Experimental results

Researchers measured Cr2O3 (for O, 1988 K) and found that its diffusion coefficient is 6e-11 cm²/s.
When Ti (Im-3m, β, partial diffusion coefficient, for Cu, 1123 K) is measured, the diffusion coefficient is 2e-08 cm²/s.
Researchers measured Cu (polycrystal, for Cu, 1220 K) and found that its diffusion coefficient is 6.7e-10 cm²/s.
Researchers measured Fe (γ, for Fe, 1173 K) and found that its diffusion coefficient is 3e-13 cm²/s.
When SiO2 (amorphous, for Ne, 298 K) is measured, the diffusion coefficient is 5e-12 cm²/s.
Researchers measured Si (effective coefficient, for Au, 1429 K) and found that its diffusion coefficient is 1e-08 cm²/s.
Researchers measured SiC (effective, slow branch, for Al, 2073 K) and found that its diffusion coefficient is 3e-14 cm²/s.
When Ti0.962Al0.038 (β, partial diffusion coefficient, for Al, 1523 K) is measured, the diffusion coefficient is 1.41e-08 cm²/s.